Laboratory data

Researchers measured Na (bcc) and found that its cohesive energy is 107 kJ/mol.

When Ru (atomisation enthalpy at 298 K, 298 K) is measured, the cohesive energy is 642.7 kJ/mol.

Researchers measured Ta (atomisation enthalpy at 298.15 K, 298.15 K) and found that its cohesive energy is 782 kJ/mol.

Researchers measured Tl (heat of atomisation) and found that its cohesive energy is 182.2 kJ/mol.

When Nd (enthalpy of atomisation at 298 K, not 0 K, 298 K) is measured, the cohesive energy is 326.9 kJ/mol.

When Zr (enthalpy of atomisation at 298 K, 298 K) is measured, the cohesive energy is 608.8 kJ/mol.

Researchers measured Si (enthalpy of atomization) and found that its cohesive energy is 450 kJ/mol.

Researchers measured Mo (atomization enthalpy at 25 C, 298 K) and found that its cohesive energy is 658.1 kJ/mol.

When Ba is measured, the cohesive energy is 183 kJ/mol.

When Co (enthalpy of sublimation at 298 K, 298 K) is measured, the cohesive energy is 428.4 kJ/mol.

Researchers measured Os (atomisation enthalpy at 298 K from standard-state element, 298 K) and found that its cohesive energy is 787 kJ/mol.

When Sr (enthalpy of atomization at 298.15 K, 298.15 K) is measured, the cohesive energy is 164.4 kJ/mol.

Researchers measured In (tetragonal, atomisation enthalpy at 298 K, 298 K) and found that its cohesive energy is 238.5 kJ/mol.

When SO3 (enthalpy of atomisation at 298.15 K, 298.15 K) is measured, the cohesive energy is 1480.8 kJ/mol.

When AgBr is measured, the cohesive energy is 477 kJ/mol.

When Cs (standard atomization enthalpy) is measured, the cohesive energy is 79 kJ/mol.